When Co2FeSi (bulk) is measured, the saturation magnetisation is 1.5 T.
When Ni0.6Zn0.4Fe2O4 (film, spinel, 10-12 um PLD film on MgO (100) grown at 700 C, nominal composition, near-bulk value) is measured, the saturation magnetisation is 0.5 T.
When (MnO)7(MgO)50(Fe2O3)43 (nominal oxide composition, 300 K) is measured, the saturation magnetisation is 0.092 T.
When Fe2O3 (α, canted antiferromagnet, weak net moment) is measured, the saturation magnetisation is 0.003 T.
When Y3Fe4.75Sc0.25O12 (film) is measured, the saturation magnetisation is 0.18 T.
Researchers measured BaNi0.5ZnFe16.5O27 (W-type hexaferrite, 300 K) and found that its saturation magnetisation is 0.44 T.
When Y1.03Gd1.29Yb0.68Al0.7Fe4.3O12 (Ia-3d, film, garnet, LPE epitaxial film on (111) Gd3Ga5O12) is measured, the saturation magnetisation is 0.018 T.
When Fe3O4 (film, magnetite, oxidised evaporated iron film on ceramic) is measured, the saturation magnetisation is 0.54 T.
Researchers measured Fe0.734Si0.167Al0.099 (along [111]) and found that its saturation magnetisation is 1.1 T.
When Ni (saturation at absolute zero, 0 K) is measured, the saturation magnetisation is 0.65 T.
Researchers measured Mg0.9Mn0.1Fe1.6O3.4 (nominal oxygen content) and found that its saturation magnetisation is 0.25 T.
Researchers measured MnAl (anisotropic permanent magnet sample, nominal composition) and found that its saturation magnetisation is 0.62 T.
Researchers measured Fe0.502Co0.476V0.022 (2V-49Co-Fe wt%) and found that its saturation magnetisation is 2.3 T.
When ErFeO3 (orthoferrite, weak net moment) is measured, the saturation magnetisation is 0.0081 T.
When Fe5Co70Si15B10 (amorphous, 298 K) is measured, the saturation magnetisation is 0.67 T.
When Fe3C (cementite, saturation induction, approximate) is measured, the saturation magnetisation is 1.2 T.
When Fe79.2Ga9.9Al10.9 (slow cooled from 1000 C) is measured, the saturation magnetisation is 1.4 T.
When Mg0.76Mn0.54Fe1.7O4 (195 K) is measured, the saturation magnetisation is 0.4 T.
Researchers measured Fe82B13Ge5 (amorphous, metallic glass, 298 K) and found that its saturation magnetisation is 1.7 T.
Researchers measured Y1.2Eu1.6Yb0.2Fe4.0Al1.0O12 (film, garnet) and found that its saturation magnetisation is 0.02 T.
Researchers measured Fe82Si8B10 (amorphous) and found that its saturation magnetisation is 1.6 T.
When MgFe2O4 (depends on heat treatment) is measured, the saturation magnetisation is 0.14 T.
When Co2MnSi (Fm-3m, film, L2_1, 298 K) is measured, the saturation magnetisation is 1.2 T.
When Ba2Mg2Fe12O22 (Y-type, 293 K) is measured, the saturation magnetisation is 0.15 T.